Laboratory data

In the laboratory, Ge (cubic) shows a zone-centre TO phonon of 9 THz.
According to lab measurements, CsBr (Pm-3m, CsCl type) has a zone-centre TO phonon of 2.2 THz.
According to lab measurements, CsCl (Pm-3m, CsCl type) has a zone-centre TO phonon of 3 THz.
According to lab measurements, GaP has a zone-centre TO phonon of 11 THz.